| composition | Schottky barrier for electrons [eV], experimental |
|---|---|
| Si (n-type, ~0.5 ohm cm, with Au) | 0.82 |
| GaAs (n-type, with Mg) | 0.62 |